Laboratory data

- SbAs (hexagonal, 298 K): density (experimental) 6 g/cm³
- GeI4 (288 to 298 K): density (experimental) 4.32 g/cm³
- CuAl2 (θ): density (experimental) 4.27 g/cm³
- Zr5Si3 (P63/mcm, impurity-stabilised (C, N, B or O)): density (experimental) 6.01 g/cm³
- Ga2O3 (amorphous, film, as-deposited by plasma-enhanced ALD): density (experimental) 5.3 g/cm³
- Cr2S3 (rhombohedral): density (experimental) 3.922 g/cm³
- Ag2In2SiSe6 (monoclinic): density (experimental) 5.5941 g/cm³
- Sc(NO3)3: density (experimental) 2.448 g/cm³
- Ag2HgSnS4 (orthorhombic, calculated from lattice parameters): density (experimental) 5.774 g/cm³
- CsXe3O3F13 (Pa-3, calculated from X-ray cell): density (experimental) 4.035 g/cm³
- PbSO4 (anglesite, specific gravity): density (experimental) 6.4 g/cm³
- Y2FeBe2Si2O10 (gadolinite-(Y)): density (experimental) 4.25 g/cm³
- CrO(OH) (bracewellite): density (experimental) 4.47 g/cm³
- Al5(CO3)(OH)13(H2O)5 (scarbroite, calculated from unit cell): density (experimental) 2.03 g/cm³
- Sm (293 K): density (experimental) 7.519 g/cm³
- K2Ca5(SO4)6(H2O) (gorgeyite): density (experimental) 2.93 g/cm³